Reported measurements

## LiNbO3 (163° Y-cut transducer plate, along 163° rotated Y)
Measured results
static permittivity: 42.9

## BaTiO3 (approximate, small-signal, along a, 298 K)
Measured results
static permittivity: 5000